Measured properties

compound & method & bond length [Å] \\
\hline
NaScSi2O6 (mean over SiO4 tetrahedra, for Si-O) & experiment & 1.632 \\